Values from experiment

Experiments find that Co78Si10B12 (amorphous) has a Young's modulus of 88 GPa.
Experiments find that W (commercially pure) has a Young's modulus of 407 GPa.